Experimental results

formula & method & linear thermal expansion coefficient [10⁻⁶/K] \\
\hline
Y3Sc2Ga3O12 (Ia-3d, garnet, lightly Cr,Nd-doped) & experiment & 8.3 \\
CaF2 (cubic) & experiment & 18 \\
Si3N4 (in the basal plane, 300 K) & experiment & 1.1 \\
CaCO3 (typical value, along c) & experiment & 25 \\
ZrZn2 (polycrystal, 44.9 K) & experiment & 4.3 \\
SiC (ceramic, hot-pressed, under 1% porosity) & experiment & 4.8 \\
ZnSe (F-43m, zincblende) & experiment & 7.5 \\
Nb (373 K) & experiment & 7.2 \\
ZrN (ceramic, mean up to the stated temperature) & experiment & 7 \\
BaTi2O5 (along c, 900 K) & experiment & 12 \\
CuAlO2 (delafossite, along c, 298 to 1273 K) & experiment & 4.1 \\
Ca5(PO4)3F (apatite, along c, 298 to 1100 K) & experiment & 11 \\
GdB6 (298 K) & experiment & 5.9 \\
UO2 (on cooling, 300 to 673 K) & experiment & 9.3 \\